{"formula": "K8Nb7P7O39 (P-1, shortest at P3 site, average structure of modulated phase, for P-O, 293 K)", "source": "measured", "bond length [Å]": 1.505}
{"formula": "CaCO3 (R-3c, calcite, for C-O, 299 K)", "source": "measured", "bond length [Å]": 1.281}
{"formula": "KBr (for K-Br)", "source": "measured", "bond length [Å]": 3.299}
{"formula": "SiO2 (Fd-3, dodecasil-3C, average distance, for Si-O)", "source": "measured", "bond length [Å]": 1.566}
{"formula": "Cr (for Cr-Cr, 298 K)", "source": "measured", "bond length [Å]": 2.498}
{"formula": "NH4HSO4 (S-O(5), one of two independent tetrahedra, for S-O)", "source": "measured", "bond length [Å]": 1.44}
{"formula": "K (for K-K)", "source": "measured", "bond length [Å]": 4.54}
{"formula": "Nd0.8Sr0.2Mn0.9Co0.1O3 (Pnma, powder, orthorhombic perovskite, mean B-O, mixed Mn/Co site, freeze-dried sample, for Mn-O)", "source": "measured", "bond length [Å]": 1.964}
{"formula": "Mo6S8 (rhombohedral, intracluster d2, shorter Mo-Mo bond in Mo6 octahedron, for Mo-Mo)", "source": "measured", "bond length [Å]": 2.698}
{"formula": "CsCl (Pm-3m, for Cs-Cl)", "source": "measured", "bond length [Å]": 3.5706}
{"formula": "GdCo5 (shorter of two Gd-Co distances, for Gd-Co)", "source": "measured", "bond length [Å]": 2.87}
{"formula": "AgBr (rock salt, for Ag-Br)", "source": "measured", "bond length [Å]": 2.88}
{"formula": "Mn5(SiO4)2(OH)2 (P21/c, alleghanyite, shortest Si-O distance, for Si-O)", "source": "measured", "bond length [Å]": 1.622}
{"formula": "Al2MnO4 (Fd-3m, spinel, for Mn-O)", "source": "measured", "bond length [Å]": 2}
{"formula": "K2MnF3SO4 (Pbcn, bridging F(1), long bonds of distorted octahedron, for Mn-F)", "source": "measured", "bond length [Å]": 2.04}
{"formula": "DyFeO3 (Pnma, shortest of three Fe-O distances, for Fe-O)", "source": "measured", "bond length [Å]": 1.998}